Reported measurements

- Cu0.796Pd0.204 (70 wt% Cu, 100 K): resistivity (measured) 15.67 μΩ cm
- Sn (printed as conductivity): resistivity (measured) 11.5 μΩ cm
- Al (Fm-3m, fcc, 300 K): resistivity (measured) 2.65 μΩ cm
- Au (polycrystal, 973.2 K): resistivity (measured) 8.6 μΩ cm